Experimental results

Bi (III, to Bi IV, 298 K) was studied experimentally, and its transition pressure equals 7.7 GPa.
As measured, Sr (tI4, Sn type, to mC12, 298 K) is found to have a transition pressure of 37.7 GPa.
Pr (P63/mmc, hP4-La type, to cF4-Cu type, 298 K) was studied experimentally, and its transition pressure equals 4 GPa.
Nd (to low-symmetry structure) was studied experimentally, and its transition pressure equals 41 GPa.
As measured, Fe (Im-3m, α (bcc), to ε-Fe) is found to have a transition pressure of 13.3 GPa.
As measured, Yb (P63/mmc, hP2-Mg, to cF4-Cu type, 298 K) is found to have a transition pressure of 53 GPa.
NH4HSO4 (I, to II, 353 K) was studied experimentally, and its transition pressure equals 0.15 GPa.
Nd2O3 (A-type hexagonal, to a lower-symmetry (monoclinic) phase, on compression, 298 K) was studied experimentally, and its transition pressure equals 27 GPa.
As measured, SbBr3 (II, to phase III, 398 K) is found to have a transition pressure of 0.6475 GPa.
Ti (P63/mmc, α, hcp (Mg type), to ω-Ti, AlB2 type hP3, 298 K) was studied experimentally, and its transition pressure equals 2 GPa.
Ge (Fd-3m, diamond, to beta-tin structure, on pressure increase) was studied experimentally, and its transition pressure equals 10.6 GPa.
As measured, PbO2 (low-pressure to high-pressure form, 298 K) is found to have a transition pressure of 0.98067 GPa.
As measured, ZnO (P63mc, wurtzite, to rock salt) is found to have a transition pressure of 9 GPa.
As measured, FeS (tetragonal, to hexagonal, partial transformation) is found to have a transition pressure of 0.4 GPa.
As measured, Hf (hcp (A3), to hexagonal omega phase, Hf(II)) is found to have a transition pressure of 38.8 GPa.
As measured, (ZrO2)0.904(Y2O3)0.096 (cubic, onset under shock (Hugoniot) compression, approximate, to unidentified high-pressure phase) is found to have a transition pressure of 53 GPa.
Se (monoclinic, to orthorhombic) was studied experimentally, and its transition pressure equals 28 GPa.
As measured, SiO2 (coesite, to stishovite, 1900 K) is found to have a transition pressure of 10.6 GPa.
As measured, KHSO4 (between modifications III and IV, 370.7 K) is found to have a transition pressure of 0.3923 GPa.
As measured, Sn (I41/amd, β-Sn (tI4-Sn), to γ-Sn, Sn-III (tI2-Pa); lower stability limit of new phase, 298 K) is found to have a transition pressure of 9.4 GPa.
As measured, CuFeS2 (chalcopyrite, approximate; structural transition with loss of magnetic hyperfine field, 298 K) is found to have a transition pressure of 6.5 GPa.
NH4SCN (326 K) was studied experimentally, and its transition pressure equals 0.1 GPa.
ZrO2 (Pbca, orthorhombic Pbca, to orthorhombic cotunnite structure, approximate) was studied experimentally, and its transition pressure equals 22 GPa.
C (graphite, to diamond, onset under shock, pyrolytic graphite, along c) was studied experimentally, and its transition pressure equals 20 GPa.